Experimental results

compound, source, effective paramagnetic moment [μB]
TmAl3 (for Tm), experimental, 7.88
CsReOF5 (for Re), experimental, 1.48